Task: give the experimental result for Sb2Te3 (film, 1.4e+19 carriers per cm³, p-type, 59.1% Te, deposited at 180 C).
Answer: Seebeck coefficient 158 μV/K